Reported measurements

When GaP (donor, P site, optical ionisation energy, for Te) is measured, the defect level below the conduction band is 96.2 meV.

When SiC (P63mc, 4H, acceptor, substitutional on Si site, for V) is measured, the defect level below the conduction band is 806 meV.

Researchers measured Si (double donor, +/2+, isolated tetrahedral, 1s(A1) ground state, for Te) and found that its defect level below the conduction band is 410.8 meV.

Researchers measured SiC (6H, donor, hexagonal site, for N) and found that its defect level below the conduction band is 85.5 meV.

When In2O3 (donor, low donor concentration limit, for O vacancy) is measured, the defect level below the conduction band is 93 meV.

When GaAs (donor, Ga site, for C) is measured, the defect level below the conduction band is 5.91 meV.

When Si (substitutional double donor, neutral state D0 (0/+), for S) is measured, the defect level below the conduction band is 318 meV.

Researchers measured Hg0.61Cd0.39Te (film, deep donor, As on Hg site, As-implanted MBE film, for As) and found that its defect level below the conduction band is 8.5 meV.

Researchers measured C (film, diamond, donor ground state, optical transitions plus effective-mass excited-state energies, for P) and found that its defect level below the conduction band is 604 meV.

Researchers measured Si (double donor, +/2+, for thermal donor A) and found that its defect level below the conduction band is 156.3 meV.

Researchers measured Ge (donor, shallower of two levels, for O) and found that its defect level below the conduction band is 40 meV.

When CuInTe2 (donor, tentative assignment, for In on Cu site) is measured, the defect level below the conduction band is 58 meV.